{"formula": "Th (Fm-3m, α (fcc), 293 to 473 K)", "source": "measured", "linear thermal expansion coefficient [10⁻⁶/K]": 11}
{"formula": "LaNbO4 (I41/a, scheelite, Mg-doped, from unit cell expansion, 763 to 1273 K)", "source": "measured", "linear thermal expansion coefficient [10⁻⁶/K]": 10.8}
{"formula": "Al6Si2O13 (mullite, 298 to 1073 K)", "source": "measured", "linear thermal expansion coefficient [10⁻⁶/K]": 5}
{"formula": "Yb (fcc, 1000 K)", "source": "measured", "linear thermal expansion coefficient [10⁻⁶/K]": 34.2}
{"formula": "Ge (Fd-3m, diamond, 300 K)", "source": "measured", "linear thermal expansion coefficient [10⁻⁶/K]": 5.5}
{"formula": "Pt (293 to 873 K)", "source": "measured", "linear thermal expansion coefficient [10⁻⁶/K]": 9.3}
{"formula": "Cd (P63/mmc, hcp, average over directions)", "source": "measured", "linear thermal expansion coefficient [10⁻⁶/K]": 30.6}
{"formula": "SiO2 (amorphous, mean over range, 293 to 373 K)", "source": "measured", "linear thermal expansion coefficient [10⁻⁶/K]": 0.54}
{"formula": "HfMo2O8 (trigonal, along a, 298 to 973 K)", "source": "measured", "linear thermal expansion coefficient [10⁻⁶/K]": -6.6}
{"formula": "V (300 K)", "source": "measured", "linear thermal expansion coefficient [10⁻⁶/K]": 9.23}
{"formula": "Mg2SiO4 (forsterite, along c)", "source": "measured", "linear thermal expansion coefficient [10⁻⁶/K]": 13.3}
{"formula": "LiAlSi4O10 (polycrystal, petalite, 293 to 1073 K)", "source": "measured", "linear thermal expansion coefficient [10⁻⁶/K]": 0.25}
{"formula": "NbB (300 to 1300 K)", "source": "measured", "linear thermal expansion coefficient [10⁻⁶/K]": 12.9}
{"formula": "Ag (fcc, 293 to 373 K)", "source": "measured", "linear thermal expansion coefficient [10⁻⁶/K]": 19.6}
{"formula": "CaHfO3 (orthorhombic, 373 to 873 K)", "source": "measured", "linear thermal expansion coefficient [10⁻⁶/K]": 3.6}
{"formula": "Tb (P63/mmc, α, close-packed hexagonal, along c, 297 K)", "source": "measured", "linear thermal expansion coefficient [10⁻⁶/K]": 12.4}
{"formula": "Cr2O3 (ceramic, mean up to the upper temperature)", "source": "measured", "linear thermal expansion coefficient [10⁻⁶/K]": 8.4}
{"formula": "Ho (along c, 600 K)", "source": "measured", "linear thermal expansion coefficient [10⁻⁶/K]": 17.8}
{"formula": "Si3N4 (ceramic, hot pressed, open porosity below 0.5%, 293 to 1373 K)", "source": "measured", "linear thermal expansion coefficient [10⁻⁶/K]": 3.3}
{"formula": "PbSe (Fm-3m, rock-salt, 300 K)", "source": "measured", "linear thermal expansion coefficient [10⁻⁶/K]": 19.5}
{"formula": "YAlO3 (doped with 1 at.% Nd, along a, 298 K)", "source": "measured", "linear thermal expansion coefficient [10⁻⁶/K]": 9.5}
{"formula": "Al (773 K)", "source": "measured", "linear thermal expansion coefficient [10⁻⁶/K]": 31.7}
{"formula": "Pb (sheet and pipe)", "source": "measured", "linear thermal expansion coefficient [10⁻⁶/K]": 29.3}
{"formula": "HgSe (tiemannite, 298 K)", "source": "measured", "linear thermal expansion coefficient [10⁻⁶/K]": 4.7}